compound & method & activation energy of diffusion [meV] \\
\hline
Ni (Fm-3m, fcc, for H) & experiment & 409 \\
Pd0.43Cu0.57 (fcc, for H) & experiment & 330 \\